Experimental results

compound, source, bond length [Å]
"Cs4U(NCS)8 (P4/n, shorter of two distances, for U-N)", experimental, 2.38
Tl2SnCl6 (for Sn-Cl), experimental, 2.39
"Al2Pt (Fm-3m, fluorite, for Al-Pt)", experimental, 2.56
"SnCl3(PO2Cl2)(POCl3) (in PO2Cl2 group, one of two inequivalent bonds, for P-O)", experimental, 1.498
"TiO2 (rutile type, four of the six M-X bonds, for Ti-O)", experimental, 1.949
"CsCl (Pm-3m, CsCl type, for Cs-Cl)", experimental, 3.566
"ICl2SbCl6 (within ICl2+ cation, longer bond, for I-Cl)", experimental, 2.33
"Rh (fcc, for Rh-Rh, 298 K)", experimental, 2.7
"PaO2 (Fm-3m, fluorite, for Pa-O)", experimental, 2.38
"NH4CuSO3 (R-3m, hexagonal, for Cu-O)", experimental, 2.12
"K2FeF5 (Pna21, K2FeF5 type, bridging F, for Fe-F)", experimental, 2.02
"Be2SiO4 (phenacite, mean of four bonds, site Be2, for Be-O)", experimental, 1.646
"KO3 (within ozonide ion, for O-O)", experimental, 1.346
"NiZrH2.7 (filled-up CrB type, oC~19, for Zr-H)", experimental, 1.93
"La0.85Sr0.15FeO3 (La-O1 bond, for La-O)", experimental, 2.4844
"Cs11O3Rb (Pmn21, mean, Cs coordinated by two O, for Cs-O)", experimental, 2.93
"PrO2 (CaF2 type, for Pr-O)", experimental, 2.32
"ErPO4 (I41/amd, for P-O)", experimental, 1.54
"Zn2Mo3O8 (Mo1-O1 bond, for Mo-O)", experimental, 2.058
"Nb3Ge (Pm-3n, A15, for Nb-Nb)", experimental, 2.575
"Zn(N3)2(NH3)2 (to terminal azide N, for Zn-N)", experimental, 1.99
"RhSi (P213, FeSi type, for Rh-Si)", experimental, 2.44
"(Xe2F11)2NiF6 (axial bond, Xe(1) site, for Xe-F)", experimental, 1.81
"CuBr2 (equatorial, elongated octahedron, for Cu-Br)", experimental, 2.43
"NaB3O5 (α, 6-coordinate Na sites, for Na-O)", experimental, 2.44
"Cs3H(SeO4)2 (high-temperature modification, mean, high-temperature modification, O half hydrogen donor and half acceptor, for Se-O)", experimental, 1.691
"NaF (Fm-3m, rock salt, for Na-F)", experimental, 2.32
"(Ni(OH)2)4NiO(OH) (powder, rhombohedral, C19 (CdCl2) related, for Ni-O)", experimental, 1.97
"GeCl4 (intramolecular bond in molecular crystal, for Ge-Cl)", experimental, 2.096
"FeP2 (Pnnm, marcasite/loellingite type, four of the six cation-anion bonds, for Fe-P, 298 K)", experimental, 2.264
"La0.95Ba0.05MnO3 (Pnma, orthorhombic perovskite, Pnma, short Mn-O(II) bond of distorted octahedron, for Mn-O, 4.2 K)", experimental, 1.92
"Na (bcc, for Na-Na, 298 K)", experimental, 3.7